Measured properties

| compound | refractive index, lab-measured |
|---|---|
| Ca2(UO2)3(PO4)2(OH)4(H2O)4 (at 589 nm, phurcalite, greatest principal value) | 1.749 |
| CsBr (at 33000 nm, 300 K) | 1.5958 |
| Al2O3 (sapphire, synthetic) | 1.77 |
| LiInS2 (at 10000 nm, along c) | 2.0703 |
| Na4Ca(SiO3)3 (at 589 nm) | 1.571 |
| Mo (at 622 nm, bulk sample) | 3.56 |
| Rh(NH3)3(NO2)3 (second of two listed entries, greatest principal value) | 1.736 |
| Y3Al5O12 (Ia-3d) | 1.825 |
| Na2Fe5Si8O22(OH)2 (C2/m, at 589 nm, riebeckite, greatest principal value) | 1.719 |
| CaTiSiO5 (at 589 nm, titanite, mean of principal indices) | 1.93 |
| Si (Fd-3m, at 1529.5 nm, diamond, 299 K) | 3.4795 |
| SiO2 (film, at 550 nm, indicative, varies with preparation) | 1.46 |
| Zn4Si2O7(OH)2(H2O) (at 589 nm, hemimorphite, least principal value) | 1.614 |
| KClO4 (orthorhombic, anisotropic crystal) | 1.4737 |
| Ir (at 2000 nm) | 4.3 |
| GaAs (at 900 nm, cubic (-43m)) | 3.6 |
| Ca1.97Al1.59Mn1.45Si2.98O12(OH) (at 589 nm, epidote, synthetic, middle principal value) | 1.805 |
| CaCO3(H2O)6 (at 589 nm, ikaite, greatest principal value) | 1.545 |
| YAlO3 (Nd-doped, along a) | 1.97 |
| Li2SO4(H2O) (at 589 nm, monoclinic, least principal value) | 1.459 |
| Ca(UO2)2(PO4)2(H2O)10 (at 589 nm, autunite, least principal value) | 1.553 |
| LiNbO3 (at 1600 nm, grown from stoichiometric melt, Li/Nb about 1.0, along c, 293 K) | 2.1361 |
| Al2O3 (ceramic, at 1e+06 nm) | 3.031 |
| MgSO3(H2O)3 (at 589 nm, orthorhombic, middle principal value) | 1.555 |
| CuInSe2 (I-42d, at 600 nm, chalcopyrite) | 2.8 |
| PbNb4O11 (at 532.1 nm, point group mm2, greatest principal value) | 2.4396 |
| CaAl4O7 (C2/c, approximate, 0.4% Nd) | 1.64 |
| SiC (average index) | 2.68 |
| CaBi2O2(CO3)2 (at 589 nm, beyerite, tetragonal) | 2.13 |
| Fe2O3 (at 671 nm, haematite, along c) | 2.78 |
| ZnSe (at 1000 nm, Kodak Irtran 4) | 2.485 |
| C (Fd-3m, at 410 nm, diamond, 298 K) | 2.458 |